Pt2Y is a metal, with no bandgap.

YFe4P12 has no bandgap: it is a metal.